Reported measurements

Q: What heat of fusion has been measured for NaF?
A: 33.14 kJ/mol.

Q: What heat of fusion has been measured for S?
A: 1.727 kJ/mol.